Experimental results

In the laboratory, GaAs shows a pressure slope of the gap of 114 meV/GPa. According to lab measurements, GaAs (direct gap, linear term at zero pressure, optical absorption under pressure, 298 K) has a pressure slope of the gap of 126 meV/GPa. According to lab measurements, NiI2 (charge-transfer gap, linear fit under pressure, near-IR absorption edge, 298 K) has a pressure slope of the gap of -62 meV/GPa. In the laboratory, CdSe (P63mc, wurtzite) shows a pressure slope of the gap of 40 meV/GPa. In the laboratory, InSb (F-43m, zincblende) shows a pressure slope of the gap of 137 meV/GPa. In the laboratory, GaAs (direct gap, hydrostatic coefficient from [100] stress, piezoelectroreflectance) shows a pressure slope of the gap of 115 meV/GPa. According to lab measurements, InP (direct) has a pressure slope of the gap of 91 meV/GPa. In the laboratory, CuInSe2 shows a pressure slope of the gap of 28 meV/GPa. In the laboratory, Bi2Te3 shows a pressure slope of the gap of -20 meV/GPa. In the laboratory, HgTe (F-43m, zincblende, s-p gap of inverted band structure, uncertainty ±5, 300 K) shows a pressure slope of the gap of 100 meV/GPa. In the laboratory, PbTe (direct gap, optical absorption edge, 295 K) shows a pressure slope of the gap of -74 meV/GPa. In the laboratory, ZnSe shows a pressure slope of the gap of 72 meV/GPa. According to lab measurements, HgTe (signed Gamma6-Gamma8 gap E0, inverted (negative)) has a pressure slope of the gap of 80 meV/GPa. According to lab measurements, TlSe (I4/mcm, TlSe type, indirect, optical absorption under pressure) has a pressure slope of the gap of -200 meV/GPa. In the laboratory, InP (direct gap E0, linear term of quadratic fit) shows a pressure slope of the gap of 75 meV/GPa. According to lab measurements, Pb0.8Sn0.2Te (V-doped, approximate) has a pressure slope of the gap of -74 meV/GPa. According to lab measurements, HgTe (signed Gamma6-Gamma8 gap E0, inverted (negative)) has a pressure slope of the gap of 120 meV/GPa. In the laboratory, GaAs (F-43m, zincblende, direct gap) shows a pressure slope of the gap of 115 meV/GPa. In the laboratory, CdTe (direct, conduction minimum at Gamma) shows a pressure slope of the gap of 80 meV/GPa. In the laboratory, InP (direct gap, linear term of quadratic fit, absorption and photoluminescence, 298 K) shows a pressure slope of the gap of 84 meV/GPa. According to lab measurements, Cd0.9Mn0.1Se (P63mc, wurtzite, linear coefficient at zero pressure of quadratic fit, 0-2 GPa, absorption edge in DAC, 298 K) has a pressure slope of the gap of 54 meV/GPa. In the laboratory, InAs shows a pressure slope of the gap of 106 meV/GPa. According to lab measurements, CdS (absorption edge shift, same for both polarizations, up to 12 kbar, polarized optical absorption edge) has a pressure slope of the gap of 49 meV/GPa. According to lab measurements, Si has a pressure slope of the gap of -14 meV/GPa.